Reported measurements

compound	static permittivity (measured)
NaNO2 (orthorhombic, along a, 298 K)	7.5